As measured, CaSnO3 (relative to BaSnO3 at 295 K, for Sn, 78 K) is found to have an isomer shift of 0.059 mm/s.

FeOOH (lepidocrocite, relative to metallic iron; mineral in coal, for Fe, 298 K) was studied experimentally, and its isomer shift equals 0.37 mm/s.

As measured, (NH4)2FeF5 (β, relative to metallic iron at 300 K, for Fe, 300 K) is found to have an isomer shift of 0.44 mm/s.

As measured, FeOOH (akaganeite (β), relative to iron metal; doublet with larger splitting, for Fe, 297 K) is found to have an isomer shift of 0.37 mm/s.

As measured, Fe0.875S (monoclinic pyrrhotite, relative to metallic iron; 292 kG site, 14% of Fe, for Fe, 298 K) is found to have an isomer shift of 0.68 mm/s.

Mn1.98Fe0.02Sb (relative to metallic iron, for Fe, 300 K) was studied experimentally, and its isomer shift equals 0.5 mm/s.

As measured, SnNbSe2 (against BaSnO3, for Sn, 300 K) is found to have an isomer shift of 2.9 mm/s.

As measured, Li0.5Fe0.05Ta0.95S2 (powder, 1T, relative to metallic Fe; high-spin Fe2+, one of two Fe components; sample possibly two-phase, for Fe, 298 K) is found to have an isomer shift of 0.74 mm/s.

Na2SnSSe2 (relative to BaSnO3 source at room temperature, for Sn, 77 K) was studied experimentally, and its isomer shift equals 1.5 mm/s.

As measured, CoGa1.7Fe0.3O4 (Fd-3m, polycrystal, spinel, A site, relative to Fe in Rh at 30 K, for Fe, 5 K) is found to have an isomer shift of 0.22 mm/s.

As measured, SbI3 (relative to 121SnO2; centre shift, including second-order Doppler term, for Sb, 78 K) is found to have an isomer shift of -16 mm/s.

As measured, Fe0.651Ni0.349 (fcc, against alpha-Fe, high-field components, for Fe, 298 K) is found to have an isomer shift of 0.061 mm/s.